Experimental results

Task: give the experimental result for NpPd3 (P63/mmc, TiNi3 type).
Answer: unit cell a = 5.767 Å

Task: give the experimental result for KZnF3 (cubic).
Answer: unit cell a = 4.058 Å

Task: give the experimental result for Mg0.648Mn0.162Fe2.190O4 (Fd-3m, ceramic, spinel, after successive anneals, last in air at 600 C, oxygen content 4+gamma).
Answer: unit cell a = 8.38 Å

Q: What unit cell has been measured for ZrO2 (P42/nmc, tetragonal, face-centred fluorite-type cell, not primitive body-centred cell, 1523 K)?
A: a = 5.15 Å.

Task: give the experimental result for Cu2AlBO5 (distorted ludwigite type, P21/a setting).
Answer: unit cell a = 9.365 Å, b = 11.778 Å, c = 3.072 Å

Q: What unit cell has been measured for Zn3(AsO3)2 (reinerite)?
A: a = 6.091 Å, b = 14.397 Å, c = 7.804 Å.

Q: What unit cell has been measured for CdS (cubic cell)?
A: a = 5.82 Å.

Task: give the experimental result for Li0.94Ti0.015Fe0.9925Al0.005PO4 (powder, olivine).
Answer: unit cell a = 10.32 Å, b = 6 Å, c = 4.691 Å

Task: give the experimental result for CuMgBi (C1).
Answer: unit cell a = 6.26 Å

Q: What unit cell has been measured for NaZn13 (NaZn13 type)?
A: a = 12.27 Å.

Q: What unit cell has been measured for EuBa2Cu3O7 (polycrystal, oxygen-deficient O(7-delta), 80 K)?
A: a = 3.84 Å, b = 3.898 Å, c = 11.692 Å.

Q: What unit cell has been measured for CoAsS (Pa-3, cobaltite)?
A: a = 5.61 Å.

Task: give the experimental result for TaO (Fm-3m, B1 (NaCl)).
Answer: unit cell a = 4.39 Å

Q: What unit cell has been measured for GaN (film, epitaxial on sapphire, slightly strained)?
A: a = 3.188 Å, c = 5.186 Å.

Task: give the experimental result for Ta1.88Al0.12O4.88 (powder, L-Ta2O5 related, incommensurately modulated, average subcell of incommensurate structure, 673 K).
Answer: unit cell a = 6.235 Å, b = 3.646 Å, c = 3.876 Å

Task: give the experimental result for Fe2O3 (γ, inverse spinel on a tetragonal superlattice).
Answer: unit cell a = 8.33 Å